Laboratory data

## Pr6O11
Measured results
melting point: 2125 °C

## Tl2S
Measured results
melting point: 457 °C

## ZrBe13 (cubic)
Measured results
melting point: 1925 °C

## Tl2SnSe3 (congruent)
Measured results
melting point: 462 °C